| compound | refractive index, measured |
|---|---|
| Y3Al5O12 (at 3800 nm, YAG) | 1.7659 |
| NaI (Tl-doped scintillator) | 1.78 |
| NaNO3 (at 434 nm, along c, 298 K) | 1.34 |
| Ni(NH3)4(NO2)2 (least principal value) | 1.491 |
| Y3Al5O12 (at 1060 nm, garnet) | 1.83 |
| Ta2O5 (film, at 550 nm, dual ion beam sputtered, after annealing) | 2.08 |
| ZnSe (at 10600 nm) | 2.405 |
| Ca2Mg5Si8O22(OH)2 (C2/m, at 589 nm, tremolite, least principal value) | 1.6 |
| CdS (at 589 nm, hawleyite) | 2.5 |
| YAlO3 (Nd-doped, along c) | 1.935 |
| P2O5 (at 589 nm, hexagonal, metastable phase, along c) | 1.471 |
| TlNO3 (at 589 nm, middle principal value) | 1.862 |
| CdS (Ag-doped scintillator) | 2.5 |
| TiO2 (P42/mnm, at 671 nm, rutile, natural crystal, relative to air, along c) | 2.8415 |
| HfO2 (film, at 250 nm, substrate 250 C) | 2.15 |
| Ca10(PO4)6(CO3) (apatite, average index) | 1.65 |